Task: give the experimental result for Al2Si2O5(OH)4 (dickite, 298 K).
Answer: unit cell a = 5.15 Å, b = 8.94 Å, c = 14.736 Å